## SiO2 (Fd-3m, β-cristobalite, high-temperature cubic phase)
Measured results
unit cell: a = 7.12 Å

## ZrP (Fm-3m, α, NaCl type)
Measured results
unit cell: a = 5.263 Å

## LiNi0.6Co0.2Mn0.2O2 (powder, LiNiO2 type, fired 560 C then 860 C)
Measured results
unit cell: a = 2.866 Å, c = 14.182 Å

## BiVO4 (monoclinic (ms-BiVO4))
Measured results
unit cell: a = 5.195 Å, b = 11.701 Å, c = 5.092 Å